Pentatitanium trisilicide is a metallic conductor, and has no forbidden gap.

Consider Ba3Si6O12N2, which has a forbidden gap of 5.25 eV.

Another example is K2EuSiSe5, with a forbidden gap of 2.0 eV.

Nb3Si has no forbidden gap: it is a metal.

The forbidden gap of Li2In2SiSe6 is approximately 2.54 eV.

SiSn2S4 has a 2.0 eV forbidden gap.